Laboratory data

Researchers measured RbC8 and found that its superconducting temperature is 0.025 K.
Researchers measured GaPt (P213, B20) and found that its superconducting temperature is 1.74 K.
When Bi2Sr2Ca2Cu3O10 (film, Bi-2223, zero resistivity, highest of as-deposited MOCVD films) is measured, the superconducting temperature is 97 K.
When U0.967Th0.033Be13 (polycrystal) is measured, the superconducting temperature is 0.57 K.
Researchers measured Nd1.85Ce0.15CuO4 (T′ structure, approximate, nominal composition, electron-doped) and found that its superconducting temperature is 24 K.
Researchers measured BaPb0.75Bi0.25O3 (2.4e+21 carriers per cm³, perovskite) and found that its superconducting temperature is 11.2 K.
Researchers measured Cu1.8Mo6S8 and found that its superconducting temperature is 10.5 K.
When LuC2 (I4/mmm, CaC2 type, body-centered tetragonal) is measured, the superconducting temperature is 3.33 K.
When La0.2Ce0.2Pr0.2Nd0.2Sm0.2OBiS2 (LaOBiS2 type) is measured, the superconducting temperature is 3.3 K.
Researchers measured Yb0.9Gd0.1Ba2Cu3O7 (ceramic, zero resistivity, oxygen content 7-delta, sintered at 900 C) and found that its superconducting temperature is 91.1 K.
When Tl2Ba2Ca2Cu3O10 (film, approximate value) is measured, the superconducting temperature is 120 K.
When Bi2Sr2CaCu2O8 (film, 2212, as-grown MBE film on LaAlO3(100), grown at 750 C, oxygen content not determined) is measured, the superconducting temperature is 70 K.
Researchers measured V2Ga5 (tetragonal) and found that its superconducting temperature is 3.55 K.
When YBa2Cu3O6.78 is measured, the superconducting temperature is 79 K.
When Bi2Pb0.3Sr2Ca2Cu2.6Co0.4O10.2863 (ceramic, Bi-2223, nominal composition, sample also contains Bi-2212) is measured, the superconducting temperature is 114 K.
When Bi1.8Pb0.2Ba2Ca2Cu3O10 (ceramic, midpoint of resistive transition, nominal composition) is measured, the superconducting temperature is 114.8 K.
When YB4Ru4 (B4LuRu4 type) is measured, the superconducting temperature is 1.4 K.
Researchers measured InNb3 (Pm-3n, A15, high-pressure, high-temperature synthesis) and found that its superconducting temperature is 9.2 K.
Researchers measured PrRu4Sb12 (polycrystal, filled skutterudite, flux-grown, RRR = 25) and found that its superconducting temperature is 1.04 K.
When CaFe0.9Co0.1AsF (P4/nmm, ZrCuSiAs structure) is measured, the superconducting temperature is 22 K.
When Nb3Ga (prepared by fusion) is measured, the superconducting temperature is 15.3 K.
Researchers measured HfV2 (Fd-3m, C15 Laves) and found that its superconducting temperature is 10 K.
When V3Ga (Pm-3n, A15) is measured, the superconducting temperature is 15.4 K.
Researchers measured Nb3Ge (amorphous) and found that its superconducting temperature is 3.9 K.
Researchers measured TlSr2Y0.5Ca0.5Cu2O7 (P4/mmm, approximate maximum value) and found that its superconducting temperature is 90 K.
Researchers measured Rb3C60 (Fm-3m, fcc) and found that its superconducting temperature is 30.7 K.
When Sn0.25Te0.75 (Pm-3m, simple cubic, metastable phase) is measured, the superconducting temperature is 1.7 K.
Researchers measured V3Ga and found that its superconducting temperature is 15.3 K.
When EuBaSrCu3O6.9 (tetragonal, oxygen content approximate) is measured, the superconducting temperature is 80 K.
When LaO0.9F0.1FeAs is measured, the superconducting temperature is 26 K.
Researchers measured Ti0.50Zr0.25Nb0.25 (quenched) and found that its superconducting temperature is 7.2 K.
When V3Si (fast-neutron irradiated 4x10^20 cm^-2, annealed 800 C) is measured, the superconducting temperature is 15.85 K.